compound & method & longitudinal speed of sound [km/s] \\
\hline
GeO2 (amorphous, 290 K) & experiment & 3.61 \\
TeO2 (tetragonal 422, along [001]) & experiment & 4.2 \\
YB66 (Fm-3c, 300 K) & experiment & 11.8 \\
Mg1.81Fe0.19SiO4 (olivine, oblique direction, approximate orientation, along bisector of (100) and (013) normals) & experiment & 8.92 \\
FeS2 (pyrite) & experiment & 7.9 \\
Ni (cubic, along [111]) & experiment & 6.47 \\
SiC (ceramic, sintered, 773 K) & experiment & 11.69 \\
SiC (P63mc, 4H, along [100]) & experiment & 12.5 \\
CaCO3 (R-3c, calcite, Hill average from measured single-crystal stiffnesses, 298 K) & experiment & 6.609 \\
Al & experiment & 6.355 \\
Pb (298 K) & experiment & 1.96 \\
As2Te3 (amorphous, film, stress wave across film thickness, 295 K) & experiment & 1.6 \\